Reported measurements

Task: give the experimental result for La6CoGe2S14 (hexagonal).
Answer: density 4.6 g/cm³

Task: give the experimental result for SrTiO3 (Pm-3m, cubic perovskite, calculated from crystal structure).
Answer: density 5.1 g/cm³

Task: give the experimental result for Al2O3 (ceramic, 99% Al2O3 ceramic).
Answer: density 3.9 g/cm³

Q: What density has been measured for Cs (bc cubic, 293 K)?
A: 1.9 g/cm³.